- Ca2MnO3.85F0.15 (I4/mmm, powder, K2NiF4 type, along a, 298 K): unit cell (measured) a = 3.694 Å
- K2FeF5 (298 K): unit cell (measured) b = 20.428 Å
- Ag8SnSe6 (orthorhombic): unit cell (measured) b = 7.824 Å
- YOF (R-3m, powder, rhombohedral, hexagonal axes): unit cell (measured) a = 3.797 Å, c = 18.89 Å
- PNCa3 (orthorhombic antiperovskite, GdFeO3 type, Pnma setting): unit cell (measured) a = 6.709 Å, b = 9.452 Å, c = 6.658 Å
- Na3.47Mn3.06Ti1.47F14 (chiolite type, tetragonal): unit cell (measured) a = 7.38 Å, c = 10.45 Å
- Pr2PbSe4 (cubic): unit cell (measured) a = 8.992 Å
- Ce (Fm-3m, β (fcc), electrolytically prepared): unit cell (measured) a = 5.12 Å